Measured properties

Task: give the experimental result for La10Si5.8Fe0.2O26.9 (P63/m, apatite, for O, 873 to 1073 K).
Answer: activation energy of ionic conduction 0.78 eV